Values from experiment

- LaTe3 (Cmcm, orthorhombic (pseudotetragonal)): melting point (experimental) 835 °C
- S2F2: melting point (experimental) -165 °C
- Y2SiO5 (C2/c, monoclinic C2/c): melting point (experimental) 2000 °C
- Zn (distorted hcp): melting point (experimental) 419 °C
- KClO3: melting point (experimental) 365 °C
- K2Mn2(SO4)3: melting point (experimental) 850 °C
- Rb (bcc): melting point (experimental) 39 °C
- AlCl3: melting point (experimental) 192 °C